Laboratory data

Researchers measured SrF2(HF) (at 589 nm, middle principal value) and found that its refractive index is 1.437.
Researchers measured Ca3(CO3)2Cl2(H2O)6 (at 589 nm, least principal value) and found that its refractive index is 1.48.
When CaSiO3 (at 589 nm, wollastonite, least principal value) is measured, the refractive index is 1.62.
When KMgSO4Cl(H2O)3 (C2/m, at 589 nm, kainite, least principal value) is measured, the refractive index is 1.494.
When GaSb (at the band-gap photon energy) is measured, the refractive index is 3.92.
Researchers measured KNbO3 (at 2000 nm, orthorhombic, greatest principal value) and found that its refractive index is 2.2149.
Researchers measured KAlSi3O8 (at 589 nm, felspar, middle principal value) and found that its refractive index is 1.524.
Researchers measured Ta2O5 (film, dual ion beam sputtered at 150 C substrate) and found that its refractive index is 2.112.
Researchers measured Ca3SiO5 (at 589 nm, triclinic, least principal value, 298 K) and found that its refractive index is 1.7139.
Researchers measured La(NO3)3(H2O)6 (greatest principal value) and found that its refractive index is 1.591.
When AlPO4(H2O)2 (at 589 nm, least principal value) is measured, the refractive index is 1.55.
Researchers measured KAlSi3O8 (C2/m, at 589 nm, orthoclase, greatest principal value) and found that its refractive index is 1.524.